ErRh4B4 (tetragonal, at reentrant superconducting to normal transition, zero field) | measured | Curie temperature 0.9 K
Pr0.7Ca0.3Mn0.9Co0.1O3 | measured | Curie temperature 116 K
FeRhW0.0833 | measured | Curie temperature 1051 K
RuCa2PrCu2O8 (weak-ferromagnetic ordering, approximate, oxygen-annealed) | measured | Curie temperature 47 K